Reported measurements

Task: give the experimental result for LiTaO3 (trigonal, Hill average of measured adiabatic single-crystal elastic constants, 298 K).
Answer: transverse speed of sound 3.514 km/s

Task: give the experimental result for Na2Al2Si3O10(H2O)2 (natrolite, displacement along [100], along [001]).
Answer: transverse speed of sound 3.27 km/s

Q: What transverse speed of sound has been measured for RbMnF3 (Pm-3m, perovskite (cubic), Hill average from single-crystal constants, 295 K)?
A: 2.811 km/s.

Task: give the experimental result for Fe2SiO4 (298 K).
Answer: transverse speed of sound 3.4 km/s

Q: What transverse speed of sound has been measured for Ni (along [111], 293 K)?
A: 2.9 km/s.

Task: give the experimental result for Sc.
Answer: transverse speed of sound 3.07 km/s

Task: give the experimental result for Al2O3 (R-3c, α-Al2O3, Hill average of single-crystal constants, 300 K).
Answer: transverse speed of sound 6.401 km/s

Q: What transverse speed of sound has been measured for SrF2 (cubic, polarised along [001], along [110], 298 K)?
A: 2.9 km/s.

Task: give the experimental result for CsI (Pm-3m, CsCl type, Hill average from single-crystal constants, 286 K).
Answer: transverse speed of sound 1.276 km/s

Q: What transverse speed of sound has been measured for Au (isotropic solid, 293 K)?
A: 1.2 km/s.

Q: What transverse speed of sound has been measured for RbCl (Fm-3m, rock salt, Hill average of single-crystal elastic constants, 298 K)?
A: 1.658 km/s.

Q: What transverse speed of sound has been measured for Na0.52WO3 (cubic, Hill average of single-crystal elastic constants, 521 K)?
A: 4.237 km/s.